| composition | melting point [K], measured |
|---|---|
| HCl (solid-I) | 158.94 |
| HfRe2 (P63/mmc, C14 Laves) | 3433 |
| Tl (β) | 576 |
| TiC (solid-liquid boundary of heat capacity table) | 3290 |
| AgGe2P3 | 1015 |
| Pb (approximate) | 599 |
| ZrO2 | 2975 |
| Al2O3 (alumina) | 2323 |
| V2O5 (orthorhombic) | 952 |
| Cu2SnS3 (melting or peritectic decomposition) | 1118 |
| Li3AlF6 (epsilon) | 1058 |
| In2O3 | 2183 |
| WF6 (I) | 275.7 |
| KAlSiO4 (hexagonal) | 2020 |
| MnSi1.7 | 1430 |
| CaB2O4 | 1435 |